composition & method & mean surface energy [J/m²] \\
\hline
Nb (in equilibrium with own vapor, 2523 K) & experiment & 2.1 \\
Al (extrapolated to the melting point, 933 K) & experiment & 1.1 \\
Al (polycrystal) & experiment & 1.2 \\
Pb (generally measured just below the melting point) & experiment & 0.56 \\
Co (β (HCP)) & experiment & 2.1 \\
Au (solid at melting point, 1337 K) & experiment & 1.4 \\
VC (1423 K) & experiment & 1.7 \\
UO2 (ceramic, Ni auxiliary liquid, stoichiometry uncertain, 1773 K) & experiment & 0.85 \\